Measured properties

Experiment gives RbSnPS4 (monoclinic, congruent) a melting point of 560 °C. Experiments find that Rb3Cd2F7 (incongruent) has a melting point of 800 °C. Experiment gives Mg(ClO4)2 a melting point of 246 °C. Experiment gives PbBi2S4 (orthorhombic, incongruent) a melting point of 755 °C.